## Al2O3 (R-3c, at 1529.52 nm, sapphire, synthetic, in the basal plane, 297 K)
Measured results
refractive index: 1.7466

## KY(WO4)2 (C2/c, at 1000 nm, monoclinic I2/c, middle principal value)
Measured results
refractive index: 2.01

## KAlSi3O8 (C2/m, orthoclase, mean of principal indices)
Measured results
refractive index: 1.525

## Lu3Al5O12 (at 589 nm, garnet)
Measured results
refractive index: 1.83

## SiO2 (amorphous, at 589 nm, fused silica glass)
Measured results
refractive index: 1.458

## SiO2 (amorphous, shock-amorphised quartz, 360 kbar)
Measured results
refractive index: 1.46

## C (Fd-3m, film, at 590 nm, diamond, CVD diamond)
Measured results
refractive index: 2.4

## BeAlSiO4(OH) (at 589 nm, euclase, birefringent)
Measured results
refractive index: 1.65

## CdS (at 10600 nm, hexagonal)
Measured results
refractive index: 2.226

## Na2Sr2Al2PO4F9 (at 589 nm, bøggildite, greatest principal value)
Measured results
refractive index: 1.469

## Li2GeO3 (Cmc21, at 589 nm, orthorhombic)
Measured results
refractive index: 1.73

## ZnRb2(SO4)2(H2O)6 (at 589 nm, greatest principal value, 298 K)
Measured results
refractive index: 1.4975

## CuAl6(PO4)4(OH)8(H2O)4 (at 589 nm, turquoise, least principal value, 298 K)
Measured results
refractive index: 1.61

## BeO (at 9.993e+07 nm, microwave, at 3 GHz, in the basal plane)
Measured results
refractive index: 2.59

## NaAlSi3O8 (at 589 nm, triclinic, anisotropic crystal)
Measured results
refractive index: 1.529

## Sb2O3 (film, at 550 nm)
Measured results
refractive index: 2